{"formula": "PbFe2(AsO4)2(OH)2 (Cccm, carminite)", "source": "experimental", "density [g/cm³]": 5.22}
{"formula": "SiC (ceramic, sintered, typical value)", "source": "experimental", "density [g/cm³]": 3.18}